Values from experiment

Task: give the experimental result for NaOCN (R-3m, for C-N).
Answer: bond length 1.13 Å

Q: What bond length has been measured for Pd9Ag2Bi2S4 (I4/mmm, thalhammerite, synthetic, average tetragonal substructure, for Pd-Pd, 293 K)?
A: 3.067 Å.

Q: What bond length has been measured for Ba2CuF6 (equatorial, for Cu-F)?
A: 1.85 Å.

Q: What bond length has been measured for HfFe6Ge6 (P6/mmm, Mn4Fe3Ge6 type, for Hf-Ge)?
A: 2.77 Å.